As measured, LiCl (Fm-3m, rock salt, Hill average of measured single-crystal constants, 300 K) is found to have a transverse speed of sound of 3.108 km/s. LiF (polarised along [1-10], along [110], 298 K) was studied experimentally, and its transverse speed of sound equals 3.54 km/s.